## Fe80B20 (amorphous, 293 K)
Lab-measured results
Young's modulus: 168 GPa

## BaSO4 (barite, along a)
Lab-measured results
Young's modulus: 60.8 GPa

## La (dhcp)
Lab-measured results
Young's modulus: 38.4 GPa

## MgCaSrYbZn0.5Cu0.5 (amorphous)
Lab-measured results
Young's modulus: 24.3 GPa